Values from experiment

| composition | bulk modulus [GPa], lab-measured |
|---|---|
| KF (Pm-3m, B2, high-pressure phase, extrapolated to zero pressure) | 37 |
| CaF2 (Fm-3m, fluorite, adiabatic) | 89 |
| RbCl (Fm-3m, rock salt, adiabatic, from single-crystal elastic constants, 298 K) | 16.3 |
| CsI (Pm-3m) | 12.6 |
| FeS (FeS IV (hexagonal NiAs-type superstructure), high-pressure possibly low-spin form, extrapolated to zero pressure, K' fixed at 4, 600 K) | 62.5 |
| Cu (adiabatic, 298 K) | 137.3 |
| K0.82Na0.18AlSi3O8 (sanidine, isothermal, K' fixed at 4) | 52.3 |
| Si (Fd-3m, diamond) | 100 |
| SrF2 (adiabatic) | 71.4 |
| BaFe1.85Cr0.15As2 (tetragonal, Birch-Murnaghan fit with B0' = 4.0, 298 K) | 48.5 |
| NH4Cl (solid, 250 K) | 17 |
| B | 200 |
| KCl (Fm-3m, NaCl type, extrapolated to 0 K, 0 K) | 19.7 |
| C70 (monoclinic (mc), 185 K) | 13.1 |
| FeS2 (Pa-3, pyrite, 298 K) | 140 |
| Ni (cubic, derived from single-crystal elastic constants, 140 K) | 186.2 |
| NbC0.97 (ceramic, hot-pressed, extrapolated to zero porosity, 298 K) | 296 |
| FeF2 (P42/mnm, rutile, isothermal, converted from adiabatic) | 99.6 |
| Fe2SiO4 (Pnma, fayalite (olivine), adiabatic, isotropic average from recommended single-crystal moduli, 298 K) | 134 |
| Bi1.8Pb0.4Sr1.85Ca2.05Cu3O10 (107 K superconductor) | 73 |
| SiO2 (quartz, isotropic polycrystalline average) | 37.9 |
| Si | 98.85 |
| MgSiO3 (Pbca, orthoenstatite, isothermal) | 102.8 |
| NaBr | 20.9 |